Values from experiment

[experimental] TiO2 (amorphous, film, at 550 nm, cathodic arc deposited, 298 K): refractive index = 2.57
[experimental] (H3O)2(UO2)2(PO4)2(H2O)6 (P4/nmm, at 589 nm, chernikovite, synthetic, along c): refractive index = 1.568
[experimental] TiSi2 (at 590.4 nm, C54, along a): refractive index = 2.504
[experimental] (UO2)8O2(OH)12(H2O)12 (at 589 nm, schoepite, least principal value): refractive index = 1.683